Q: What unit cell has been measured for TiRh (P4/mmm, CuAu type)?
A: a = 4.173 Å.

Q: What unit cell has been measured for LuB6 (Pm-3m, cubic, CsCl type)?
A: a = 4.12 Å.

Q: What unit cell has been measured for NaBr (calculated from density assuming 4 formula units per cubic cell, Avogadro number 6.2e23)?
A: a = 5.98 Å.

Q: What unit cell has been measured for MoO3 (film, orthorhombic, CVD film annealed at 500 C in air)?
A: a = 3.939 Å, b = 13.934 Å, c = 3.697 Å.

Task: give the experimental result for Rh0.397Mn0.603 (Pm-3m, β (CsCl type), quenched from 800 °C).
Answer: unit cell a = 3.041 Å

Task: give the experimental result for MoS2 (R3m, powder, 3R).
Answer: unit cell c = 18.39 Å

Task: give the experimental result for MnFe2O3.02 (wustite, reduced sample).
Answer: unit cell a = 4.362 Å

Q: What unit cell has been measured for CeO2?
A: a = 5.402 Å.

Task: give the experimental result for ZnLiP (C1 type).
Answer: unit cell a = 5.77 Å

Task: give the experimental result for Zn (film, in cold-sprayed Cu-Zn coating, 450 C air).
Answer: unit cell a = 2.665 Å, c = 4.943 Å

Task: give the experimental result for CsPbI3 (orthorhombic perovskite).
Answer: unit cell b = 8.62 Å

Q: What unit cell has been measured for Ge7Sb2Te10 (trigonal)?
A: c = 10.29 Å.

Task: give the experimental result for Co2B (I4/mcm, CuAl2 type (C16)).
Answer: unit cell a = 5.01 Å, c = 4.21 Å

Q: What unit cell has been measured for Nb6Ni6P9 (P63/m, hexagonal)?
A: a = 10.023 Å, c = 3.408 Å.

Q: What unit cell has been measured for LaOF (powder, tetragonal, phase in 20% SrO/LaF3 catalyst)?
A: a = 4.091 Å, c = 5.837 Å.

Q: What unit cell has been measured for RbZn(HSeO3)2Br?
A: a = 6.528 Å, b = 6.218 Å, c = 10.743 Å.

Q: What unit cell has been measured for CrCl3 (described with hexagonal cell)?
A: c = 17.3 Å.

Q: What unit cell has been measured for HoInAu (P-62m, powder, Fe2P type)?
A: c = 3.87 Å.

Q: What unit cell has been measured for Ag5Fe3F14 (P4/mnc, powder, chiolite type, tetragonal, 298 K)?
A: a = 7.408 Å, c = 11.05 Å.

Task: give the experimental result for Lu2GeO5 (monoclinic, unique axis c setting).
Answer: unit cell a = 14.76 Å, b = 10.41 Å, c = 6.77 Å

Task: give the experimental result for Mn3Si (Fm-3m, powder, DO3).
Answer: unit cell a = 5.726 Å

Q: What unit cell has been measured for Pr2Pb(SiSe4)2 (trigonal)?
A: a = 9.326 Å, c = 27.779 Å.

Q: What unit cell has been measured for OsO2 (P42/mnm, rutile)?
A: a = 4.5 Å, c = 3.184 Å.

Task: give the experimental result for Ag3Pb10Sb8As11S40 (barikaite).
Answer: unit cell c = 24.828 Å

Q: What unit cell has been measured for ThNiAl (P-62m, Fe2P type, along a)?
A: a = 7.08 Å.

Q: What unit cell has been measured for CaO?
A: a = 4.8 Å.

Q: What unit cell has been measured for SrCO3 (strontianite)?
A: a = 5.13 Å, b = 8.42 Å.

Q: What unit cell has been measured for Pd2Zr0.9Nb0.1Al (polycrystal, Heusler)?
A: a = 6.372 Å.

Q: What unit cell has been measured for Li2U6O19 (orthorhombic)?
A: a = 6.701 Å, b = 4.01 Å, c = 4.148 Å.

Q: What unit cell has been measured for MnO (powder, doubled antiferromagnetic magnetic cell, pseudo-cubic, 80 K)?
A: a = 8.85 Å.

Task: give the experimental result for C (monolayer, graphene, 300 K).
Answer: unit cell a = 2.46 Å

Task: give the experimental result for Mn4Al2(CO3)(OH)12(H2O)3 (P6322, charmarite-2H).
Answer: unit cell a = 10.985 Å, c = 15.1 Å